Measured properties

## Ca4Al2O7(H2O)8 (at 589 nm, along c)
Measured results
refractive index: 1.506

## PbO (film, at 550 nm)
Measured results
refractive index: 2.6